Laboratory data

Pt (273 K) by measurement -> resistivity 10.3 μΩ cm
VC0.44 (hexagonal, 293 K) by measurement -> resistivity 165 μΩ cm